GaP (donor, P site, optical, for S) by measurement -> defect level below the conduction band 107 meV
Ge (donor, optical ionisation energy, for Li) by measurement -> defect level below the conduction band 10 meV
GaP (donor, Ga site, for Si) by measurement -> defect level below the conduction band 82 meV
Si (double donor, singly ionized Se+ (+/2+), tetrahedral site, A-center, for Se) by measurement -> defect level below the conduction band 593 meV
CdTe (donor, Te site, extrapolated from excited-state series, for Cl) by measurement -> defect level below the conduction band 14 meV
GaP (electron trap, derived from exciton localisation energy, for Li-Li(Ga)-O(P) associate) by measurement -> defect level below the conduction band 215 meV
Ge (donor, 1s(A1) ground state, for As) by measurement -> defect level below the conduction band 14 meV
Ge (for Co, 77 to 300 K) by measurement -> defect level below the conduction band 300 meV
ZnSe (donor, Zn site, for In) by measurement -> defect level below the conduction band 28 meV
GaP (donor, optical ionization energy, from 1s-2p(+/-) transition plus fitted 2p(+/-) binding energy, for S) by measurement -> defect level below the conduction band 110 meV
Ge (donor, ground state, for Sb) by measurement -> defect level below the conduction band 10 meV
GaN (shallow donor, activation energy, approximate, for Si) by measurement -> defect level below the conduction band 20 meV
Si (for Mg) by measurement -> defect level below the conduction band 108 meV
In0.49Ga0.51P (film, donor, DX center binding energy, approximate, for S) by measurement -> defect level below the conduction band 13 meV
Ge (donor, neutral, ground state, for Bi) by measurement -> defect level below the conduction band 13 meV
GaP (donor, Ga site, optical ionization, for Si) by measurement -> defect level below the conduction band 88 meV